Experiment gives O2 (γ) a Curie-Weiss temperature of -60 K.

Experiment gives CeAl3 a Curie-Weiss temperature of -43 K.

Experiment gives Ru2MnGe a Curie-Weiss temperature of -46 K.

Experiments find that Pr (α, fit over 15-290 K) has a Curie-Weiss temperature of -22 K.

Experiments find that TlFe3(SO4)2(OH)6 (R-3m, jarosite) has a Curie-Weiss temperature of -813 K.

Experiments find that CsNiBr3 has a Curie-Weiss temperature of -95 K.

Experiment gives CoO (fcc magnetic ion lattice) a Curie-Weiss temperature of -330 K.

Experiment gives Nd5Fe2B6 (fit including temperature-independent term) a Curie-Weiss temperature of 56 K.